Values from experiment

formula & method & Schottky barrier for electrons [eV] \\
\hline
Si ((111) face, n-type, epitaxial type A orientation, ideality 1.02, with NiSi2, 296 K) & experiment & 0.63 \\